Measured properties

Experiment gives Fe70.4Al29.6 (along [111]) a saturation magnetostriction of 9 10⁻⁶.
Experiments find that Tb0.6Dy0.4 (77 K) has a saturation magnetostriction of 6300 10⁻⁶.
Experiment gives Fe0.362Co0.638 (65 wt% Co) a saturation magnetostriction of 90 10⁻⁶.
Experiment gives Fe3O4 (Fd-3m, spinel, along [100]) a saturation magnetostriction of -20 10⁻⁶.
Experiments find that Tm3Fe5O12 (Ia-3d, garnet, along [111], 78 K) has a saturation magnetostriction of -31 10⁻⁶.
Experiments find that Fe0.552Ni0.448 (polycrystal, fcc, 46 wt% Ni, 293 K) has a saturation magnetostriction of 25.4 10⁻⁶.
Experiment gives Ni0.65Fe0.15Co0.20 (film, approximate value) a saturation magnetostriction of 0.4 10⁻⁶.
Experiment gives Fe (298 K) a saturation magnetostriction of -4 10⁻⁶.
Experiments find that Mn0.10Fe2.90O4 (along [100], 173 K) has a saturation magnetostriction of -22 10⁻⁶.
Experiments find that Bi0.5Ca2.5Fe3.75V1.25O12 (garnet, along [100], 300 K) has a saturation magnetostriction of -2.6 10⁻⁶.
Experiment gives Tb3Fe5O12 (Ia-3d, garnet, along [111], 196 K) a saturation magnetostriction of 65 10⁻⁶.
Experiments find that Fe62Co19Ga19 (polycrystal, bulk, nearly random grains) has a saturation magnetostriction of 13 10⁻⁶.